GaN (film, 4e+16 carriers per cm³, undoped 4 um MOVPE layer on sapphire, 200 A GaN nucleation layer, Hall, 300 K) was studied experimentally, and its electron mobility equals 600 cm²/(V s).